In the laboratory, Ba8.01Ga16.61Si28.93 (3.2e+21 carriers per cm³, 298 K) shows an electron mobility of 3.5 cm²/(V s). According to lab measurements, GaN (β, relatively pure samples, Hall, 300 K) has an electron mobility of 760 cm²/(V s). According to lab measurements, GaAs (F-43m, zincblende) has an electron mobility of 9750 cm²/(V s). According to lab measurements, AlAs (maximum (intrinsic or purest) value, 300 K) has an electron mobility of 160 cm²/(V s). In the laboratory, SiO2 (amorphous, fused quartz, low-field, drift, 379 K) shows an electron mobility of 15 cm²/(V s). According to lab measurements, SiC (6H, average over anisotropy, Hall, 300 K) has an electron mobility of 300 cm²/(V s). In the laboratory, Ge (Fd-3m, diamond, 300 K) shows an electron mobility of 4000 cm²/(V s). In the laboratory, Ga0.35In0.65Sb (polycrystal, 1.4e+18 carriers per cm³, 300 K) shows an electron mobility of 12600 cm²/(V s). In the laboratory, HgTe (sphalerite, 298 K) shows an electron mobility of 25000 cm²/(V s).